Measured properties

According to lab measurements, Hf2Fe (4d5/2, relative to Fermi level, for Hf) has a core-level binding energy of 210.9 eV. According to lab measurements, SiO2 (2p, for Si) has a core-level binding energy of 103.3 eV. In the laboratory, YBa2Cu3O6 (film, tetragonal, O 1s, bulk plane oxygen, reduced film, for O, 300 K) shows a core-level binding energy of 529.2 eV. In the laboratory, Al2O3 (sapphire, 2p, for Al) shows a core-level binding energy of 74.1 eV. According to lab measurements, Tl (4p3/2, for Tl) has a core-level binding energy of 609.5 eV. In the laboratory, SiO2 (Si 2p, referenced to C 1s = 284.4 eV, for Si) shows a core-level binding energy of 103.35 eV. According to lab measurements, In2O3 (4d, for In) has a core-level binding energy of 19 eV. In the laboratory, CaO (powder, 1s, for O) shows a core-level binding energy of 529 eV. According to lab measurements, Sr2TiO4 (powder, tetragonal layered perovskite, 3d5/2, perovskite component, for Sr) has a core-level binding energy of 132.9 eV. In the laboratory, Li2O (O 1s, component in surface layer on cycled battery electrode, for O) shows a core-level binding energy of 528.7 eV. In the laboratory, In (film, 3d5/2, metallic In component in Pb-In alloy film, for In) shows a core-level binding energy of 443.8 eV. In the laboratory, AlN (film, 1s, N-implanted Al, 1x10^18 ions/cm2, at surface, for N) shows a core-level binding energy of 396.7 eV. In the laboratory, Cu (M2 edge (3p1/2), for Cu) shows a core-level binding energy of 77.3 eV. In the laboratory, Ga2O3 (3p3/2, for Ga) shows a core-level binding energy of 105.7 eV. According to lab measurements, ZnS (2p3/2, for S) has a core-level binding energy of 161.79 eV. According to lab measurements, Rh (4p1/2, for Rh) has a core-level binding energy of 50.65 eV. According to lab measurements, LiF (1s, for Li) has a core-level binding energy of 56.5 eV. In the laboratory, LuH1.77 (5p3/2, for Lu) shows a core-level binding energy of 27.5 eV. In the laboratory, Tm (3d5/2, for Tm) shows a core-level binding energy of 1468 eV. According to lab measurements, Fe2O3 (2p1/2, for Fe) has a core-level binding energy of 724.3 eV. According to lab measurements, SiC (P63mc, (0001) face, 4H, Si 2p, relative to valence band maximum, not Fermi level, for Si) has a core-level binding energy of 99.34 eV. According to lab measurements, Ag (3d3/2, for Ag) has a core-level binding energy of 374.5 eV. According to lab measurements, MoSe2 (film, 3d3/2, for Mo) has a core-level binding energy of 231.7 eV. According to lab measurements, Ag (3d5/2, Mg K-alpha source, for Ag) has a core-level binding energy of 368.27 eV.